{"formula": "SiC (ceramic, skeleton region within SiC/Fe-20Cr composite)", "source": "measured", "microindentation hardness [GPa]": 21}
{"formula": "Al4SiO8 (Pbam, (010) face, mullite, approximate, 1673 K)", "source": "measured", "microindentation hardness [GPa]": 8}
{"formula": "ZrB12 (load 1 N, 298 K)", "source": "measured", "microindentation hardness [GPa]": 25.3}
{"formula": "Fe (technical purity, 298 K)", "source": "measured", "microindentation hardness [GPa]": 1.1}
{"formula": "CoSi (load 0.2 N, 1273 K)", "source": "measured", "microindentation hardness [GPa]": 1.15}
{"formula": "TiC (ceramic)", "source": "measured", "microindentation hardness [GPa]": 29.4}
{"formula": "Si", "source": "measured", "microindentation hardness [GPa]": 9}
{"formula": "B4C", "source": "measured", "microindentation hardness [GPa]": 28}
{"formula": "Cr (film, deposited from 150 eV ions on Cu, 10 um grains)", "source": "measured", "microindentation hardness [GPa]": 1.5}
{"formula": "Al2SiO4F2 (topaz)", "source": "measured", "microindentation hardness [GPa]": 17.6}
{"formula": "ZnGeP2 (chalcopyrite)", "source": "measured", "microindentation hardness [GPa]": 8.1}
{"formula": "RuB1.1 (298 K)", "source": "measured", "microindentation hardness [GPa]": 13.8}
{"formula": "Os2Si3 (1 N load)", "source": "measured", "microindentation hardness [GPa]": 19.6}
{"formula": "V2O5 (load 0.196 N)", "source": "measured", "microindentation hardness [GPa]": 1.38}
{"formula": "AlN (P63mc, wurtzite, approximate)", "source": "measured", "microindentation hardness [GPa]": 20}
{"formula": "MgO (load 0.49-0.98 N, 923 K)", "source": "measured", "microindentation hardness [GPa]": 1.9614}
{"formula": "CdSe", "source": "measured", "microindentation hardness [GPa]": 1.3}
{"formula": "ZrSi2", "source": "measured", "microindentation hardness [GPa]": 10.6}
{"formula": "NbB", "source": "measured", "microindentation hardness [GPa]": 21.9}
{"formula": "Al6Si2O13 (Pbam, mullite, 1273 K)", "source": "measured", "microindentation hardness [GPa]": 10}
{"formula": "WSi2 (tetragonal, 0.5 N load)", "source": "measured", "microindentation hardness [GPa]": 12.5}
{"formula": "MoB (β, load 0.5 N, 298 K)", "source": "measured", "microindentation hardness [GPa]": 24.5}
{"formula": "Si3N4", "source": "measured", "microindentation hardness [GPa]": 19.6}
{"formula": "BeO (load 0.98 N)", "source": "measured", "microindentation hardness [GPa]": 12.29}